Laboratory data

Task: give the experimental result for CaCO3 (R-3c, calcite, in the basal plane, 273 K).
Answer: linear thermal expansion coefficient -5.75 10⁻⁶/K

Q: What linear thermal expansion coefficient has been measured for NaHf2(PO4)3 (R-3c, NZP type, along a, 298 to 1273 K)?
A: -6.5 10⁻⁶/K.

Task: give the experimental result for Al6Si2O13 (ceramic, mullite, mean up to 1500 C).
Answer: linear thermal expansion coefficient 5.6 10⁻⁶/K

Q: What linear thermal expansion coefficient has been measured for Al2O3 (reinforcement material)?
A: 8.3 10⁻⁶/K.

Q: What linear thermal expansion coefficient has been measured for Mg (polycrystal, 73 K)?
A: 11 10⁻⁶/K.

Task: give the experimental result for Al2O3 (whisker, 293 to 1273 K).
Answer: linear thermal expansion coefficient 8.8 10⁻⁶/K

Task: give the experimental result for KBr (Fm-3m, NaCl structure, 300 K).
Answer: linear thermal expansion coefficient 39.2 10⁻⁶/K

Q: What linear thermal expansion coefficient has been measured for Cu2O (minimum of expansion curve, 80 K)?
A: -3 10⁻⁶/K.

Q: What linear thermal expansion coefficient has been measured for Mg (P63/mmc, hcp, 273 to 373 K)?
A: 25.8 10⁻⁶/K.

Q: What linear thermal expansion coefficient has been measured for Al2O3 (polycrystal, 273 to 1100 K)?
A: 7.97 10⁻⁶/K.

Task: give the experimental result for La2Ce2O7 (Fm-3m, ceramic, defect fluorite, 573 to 1473 K).
Answer: linear thermal expansion coefficient 12.6 10⁻⁶/K

Q: What linear thermal expansion coefficient has been measured for CrSi2?
A: 14.7 10⁻⁶/K.

Q: What linear thermal expansion coefficient has been measured for CsBr?
A: 46 10⁻⁶/K.

Task: give the experimental result for Mo (12 K).
Answer: linear thermal expansion coefficient 0.012 10⁻⁶/K

Q: What linear thermal expansion coefficient has been measured for Sb (hexagonal, 273 to 373 K)?
A: 10.5 10⁻⁶/K.

Q: What linear thermal expansion coefficient has been measured for Ge (1100 K)?
A: 7.8 10⁻⁶/K.

Q: What linear thermal expansion coefficient has been measured for Sc (P63/mmc, α, hcp (A3), in the basal plane, 297 K)?
A: 7.6 10⁻⁶/K.

Q: What linear thermal expansion coefficient has been measured for Pt4Sn4.4Sb7.6 (Im-3, skutterudite, 130 to 230 K)?
A: 6.94 10⁻⁶/K.

Task: give the experimental result for NaI (Fm-3m, rock-salt, 2.315 K).
Answer: linear thermal expansion coefficient 0.0061 10⁻⁶/K

Q: What linear thermal expansion coefficient has been measured for TiC (Fm-3m, ceramic, NaCl type, 293 to 1273 K)?
A: 7.74 10⁻⁶/K.

Task: give the experimental result for PuO2 (1273 K).
Answer: linear thermal expansion coefficient 14.4 10⁻⁶/K

Q: What linear thermal expansion coefficient has been measured for TiC (fcc)?
A: 6.52 10⁻⁶/K.

Task: give the experimental result for AlN (hexagonal).
Answer: linear thermal expansion coefficient 5.51 10⁻⁶/K

Q: What linear thermal expansion coefficient has been measured for NaY(WO4)2 (I41/a, scheelite, Yb-doped, along c, 473 to 1273 K)?
A: 18.3 10⁻⁶/K.